SrAuSi₃ has no band gap: it is a metal.

Au₂Bi has no band gap: it is a metal.

LuAu is a metal ($E_g$ = 0 eV).

Au₅Al₂ has no band gap: it is a metal.